Reported measurements

Q: What unit cell has been measured for K3ScF6 (cubic, K3TlF6 type)?
A: a = 17.46 Å.

Q: What unit cell has been measured for K4(UO2)(CO3)2(O2)(H2O)2.5?
A: a = 6.908 Å, b = 9.233 Å, c = 21.809 Å.

Task: give the experimental result for Pr2Re3B6.
Answer: unit cell a = 6.779 Å, b = 10.623 Å, c = 7.569 Å

Task: give the experimental result for Y3Fe5O12 (Ia-3d, garnet, 0 K).
Answer: unit cell a = 12.376 Å